Measured properties

compound	magnetic order (measured)
EuVO3 (perovskite, canted)	antiferromagnetic